Laboratory data

- PbTe (altaite, 298 K): formation enthalpy (experimental) -70.91 kJ/mol